GaAs0.25Sb0.75 (film, 1e+17 carriers per cm³, vapour-grown single-crystal epitaxial film, 300 K) by measurement -> hole mobility 48 cm²/(V s)
ZnS by measurement -> hole mobility 20 cm²/(V s)
AgTe (orthorhombic) by measurement -> hole mobility 200 cm²/(V s)
GaAs (intrinsic, 300 K) by measurement -> hole mobility 450 cm²/(V s)